Measured properties

Measurements on K2Mo6Se6 (P63/m, Tl2Mo6Se6 type, within Mo3 triangle, for Mo-Mo) yield a bond length of 2.653 Å.
By experiment, one obtains for FeSiO3 (clinoferrosilite, tetrahedron mean, site SiB, for Si-O) a bond length of 1.635 Å.
Measurements on PbCO3 (Pnma, cerussite, mean of 9 distances, for Pb-O) yield a bond length of 2.695 Å.
Measurements on Ta2S (shortest Ta-Ta, between antiprism centres along column, for Ta-Ta) yield a bond length of 2.8 Å.
By experiment, one obtains for Cr2O3 (for Cr-O) a bond length of 2.01 Å.
Measurements on SrO (Fm-3m, rock salt, for Sr-O, 298 K) yield a bond length of 2.573 Å.
Measurements on PbTiO3 (perovskite, mean of 6 bonds, for Ti-O) yield a bond length of 2.013 Å.
By experiment, one obtains for K4Mo2Cl8(H2O)2 (for Mo-Mo) a bond length of 2.139 Å.
Measurements on Se (amorphous, for Se-Se) yield a bond length of 2.347 Å.
By experiment, one obtains for PdTe2 (CdX2 type, for Pd-Te) a bond length of 2.693 Å.
By experiment, one obtains for ZrAl2 (P63/mmc, C14, for Zr-Zr) a bond length of 3.243 Å.
By experiment, one obtains for YPtAs (P63/mmc, AlB2-derivative, for Pt-As) a bond length of 2.466 Å.